(KI)2(I2)3 | measured | melting point 79.8 °C
Cs0.5Rb0.5 (melting minimum of continuous solid solution) | measured | melting point 9 °C
UCu5 | measured | melting point 1052 °C
FeAl (Pm-3m, B2, incongruent, peritectic) | measured | melting point 1310 °C
MgAl2O4 (Fd-3m, spinel, approximate) | measured | melting point 2125 °C
S | measured | melting point 115.21 °C
CuNdPbS3 (orthorhombic, incongruent) | measured | melting point 1002 °C
ErCl3 | measured | melting point 768 °C
Na2S | measured | melting point 1168 °C
FeAl2O4 (Fd-3m, spinel, incongruent) | measured | melting point 1750 °C
P4O10 (H-form) | measured | melting point 420 °C
Pt0.848Ir0.152 (liquidus temperature) | measured | melting point 1820 °C
Li2ZnSnS4 (orthorhombic) | measured | melting point 919 °C
Al2O3 (R-3c, sapphire, listed as softening temperature) | measured | melting point 2030 °C
RbDy(SO4)2 (α, incongruent) | measured | melting point 940 °C
CdNd2S4 (I-43d, Th3P4 type, congruent) | measured | melting point 1600 °C